Experimental results

By experiment, one obtains for SiC (P63mc, 4H, 0/- transition, X defect assigned to this complex, one of two values, for C vacancy with adjacent H) a defect level above the valence band of 2 eV.